CdTe (300 K) | measured | thermal conductivity 7.5 W/(m K)
Ca0.425La1.15S2.15 (ceramic) | measured | thermal conductivity 1.7 W/(m K)
KH2PO4 (along c, 350 K) | measured | thermal conductivity 1.3 W/(m K)
CaMgSi2O6 (C2/c, diopside) | measured | thermal conductivity 4.933 W/(m K)
AlN (ceramic, 2% Y2O3 + 3% CaO sintering aid, sintered 5 GPa 1600 C) | measured | thermal conductivity 120.9 W/(m K)
C (polycrystal, graphite, corrected to zero porosity, 673 K) | measured | thermal conductivity 112 W/(m K)
BN (hexagonal, in the basal plane) | measured | thermal conductivity 300 W/(m K)
Gd (in the basal plane, 150 K) | measured | thermal conductivity 13.3 W/(m K)
CsBr (298 K) | measured | thermal conductivity 0.849 W/(m K)
Co (1200 K) | measured | thermal conductivity 49.3 W/(m K)
Hf (300 K) | measured | thermal conductivity 23 W/(m K)
Ag (300 K) | measured | thermal conductivity 404.1 W/(m K)
Si3N4 (ceramic, insulating substrate material) | measured | thermal conductivity 80 W/(m K)
In2Te3 (α, sphalerite, lattice part, 300 K) | measured | thermal conductivity 1.12 W/(m K)
CaSiO3 (polycrystal, wollastonite, mineral aggregate, average over orientations, 298 K) | measured | thermal conductivity 4.03 W/(m K)
NaBr (298 K) | measured | thermal conductivity 2.38 W/(m K)